Values from experiment

Experiments find that Fe4(AsO4)2O3 (P-1, angelellite, measured specific gravity, natural mineral with some Sb) has a density of 4.95 g/cm³.